Experimental results

formula & method & melting point [°C] \\
\hline
Ba3(AsO4)2 & experiment & 1604 \\
B10H14 & experiment & 99.3 \\
OsCl5 & experiment & 160 \\
Na3NbO4 (congruent) & experiment & 992 \\
SO2 & experiment & -73.5 \\
Fe (Armco iron, commercial purity) & experiment & 1538 \\
SiO2 (cristobalite) & experiment & 1720 \\
Re2O7 & experiment & 297 \\
WCl6 & experiment & 284 \\
Ni2P (hexagonal) & experiment & 1100 \\
BCl3 & experiment & -108.5 \\
Br2O (solid) & experiment & -17.5 \\
Mg3Bi2 & experiment & 823 \\
K7.2Er3.6(SO4)9 (congruent) & experiment & 1060 \\
Ni5As2 & experiment & 998 \\
Lu (P63/mmc, hcp) & experiment & 1663 \\
Na2HPO3(H2O)5 (orthorhombic) & experiment & 53 \\
Ca(NO3)2(H2O)4 & experiment & 42.7 \\
Mg2Al4Si5O18 (cordierite, incongruent) & experiment & 1460 \\
FeWO4 & experiment & 989 \\
NSF & experiment & -89 \\
Ag2S & experiment & 843 \\
YbBa2Cu3O7 (incongruent (peritectic)) & experiment & 920 \\
Al (hard-drawn conductor wire) & experiment & 658.7 \\